Experiments find that B4C (HV0.1) has a Vickers hardness of 3200 kgf/mm². Experiments find that W (bcc, 273 K) has a Vickers hardness of 450 kgf/mm². Experiment gives CaB6 a Vickers hardness of 2740 kgf/mm². Experiments find that Ti (polycrystal, 4N purity, 80 ppm O, 500 g load) has a Vickers hardness of 84 kgf/mm². Experiments find that Nb0.2Ta0.8 (polycrystal, HV 10, sintered, rolled to 2.6 mm, annealed 1160 °C 30 min) has a Vickers hardness of 114 kgf/mm². Experiment gives U (average microhardness) a Vickers hardness of 210 kgf/mm². Experiments find that Ti (polycrystal, commercially pure grade 2, before nitriding) has a Vickers hardness of 152 kgf/mm². Experiment gives Pd77.5Cu6Si16.5 (amorphous) a Vickers hardness of 470 kgf/mm². Experiments find that Mg17Al12 (second-phase crystals in Mg alloy, 573 K) has a Vickers hardness of 84 kgf/mm². Experiment gives Mo0.8954Ir0.1046 (186 K) a Vickers hardness of 731 kgf/mm². Experiments find that Mo0.185Ta0.815 (300 K) has a Vickers hardness of 309 kgf/mm². Experiments find that Ni2Al3 has a Vickers hardness of 1000 kgf/mm².